Measured properties

Experiment gives AgCl (for Ag) an interstitial migration energy of 13 kJ/mol. Experiments find that UO2 (approximate, from hyperstoichiometric oxide, for O) has an interstitial migration energy of 90 kJ/mol.